As measured, Fe (Im-3m, δ, bcc, 1665 K) is found to have a unit cell of a = 2.92 Å. Mg3(PO4)2(H2O)8 (bobierrite) was studied experimentally, and its unit cell equals a = 9.97 Å, b = 27.71 Å, c = 4.65 Å. CoAs3 (skutterudite, 298 K) was studied experimentally, and its unit cell equals a = 8.21 Å. GeS (orthorhombic) was studied experimentally, and its unit cell equals c = 3.64 Å. As measured, UPd2Si2 (I4/mmm, ThCr2Si2 type) is found to have a unit cell of a = 4.12 Å. CsMnBr3 (P63/mmc, CsNiCl3 type) was studied experimentally, and its unit cell equals a = 7.61 Å. As measured, Ba(Sn0.72Pb0.28)3 (P63/mmc, Ni3Sn type) is found to have a unit cell of a = 7.26 Å, c = 5.57 Å. TiSi2 (C54) was studied experimentally, and its unit cell equals a = 8.24 Å, b = 4.77 Å, c = 8.52 Å. Ca(Yb0.5Nb0.5)O3 (monoclinic) was studied experimentally, and its unit cell equals a = 4.01 Å, b = 4 Å, c = 4.01 Å. Ni0.989P0.011 (Fm-3m, powder, Cu type, annealed at 700 °C, 298 K) was studied experimentally, and its unit cell equals a = 3.52 Å. As measured, V0.94Ti0.06O2 (M1, 298 K) is found to have a unit cell of a = 5.78 Å, b = 4.53 Å, c = 5.38 Å. As measured, SmAu1.6Ga2.4 (P4/nmm, CaBe2Ge2 type) is found to have a unit cell of a = 4.25 Å, c = 10.79 Å. ZrO2 (monoclinic, 1229 K) was studied experimentally, and its unit cell equals a = 5.19 Å, b = 5.21 Å, c = 5.38 Å. HgGa2Se4 (tetragonal, ordered phase) was studied experimentally, and its unit cell equals a = 5.72 Å, c = 10.76 Å. As measured, Ce2(SO4)3(H2O)9 (hexagonal) is found to have a unit cell of a = 11 Å, c = 8.02 Å. As measured, YbFeZn4O7 (P63/mmc, (1,4)-type) is found to have a unit cell of a = 3.35 Å, c = 32.45 Å. BaPt2Sb2 (polycrystal, monoclinic variant of CaBe2Ge2 type) was studied experimentally, and its unit cell equals a = 6.7 Å, b = 6.75 Å, c = 10.47 Å. Co2.71Fe0.29Sn2S2 (trigonal) was studied experimentally, and its unit cell equals a = 5.37 Å, c = 13.19 Å. As measured, ZnS (300 K) is found to have a unit cell of a = 5.42 Å. CaSiO3 (wollastonite-2M, P21/a setting) was studied experimentally, and its unit cell equals a = 15.41 Å, b = 7.32 Å, c = 7.06 Å. As measured, LiAlSiO4 (R-3, eucryptite) is found to have a unit cell of a = 13.48 Å, c = 9 Å. YBa1.8La0.2Ni0.2Cu2.8O7 (powder, orthorhombic, nominal oxygen content, 7±δ) was studied experimentally, and its unit cell equals a = 3.82 Å, b = 3.89 Å, c = 11.68 Å. As measured, Ho2O2SO4 (powder, orthorhombic) is found to have a unit cell of c = 12.72 Å. As measured, Mn (β, cubic, 293 K) is found to have a unit cell of a = 6.31 Å.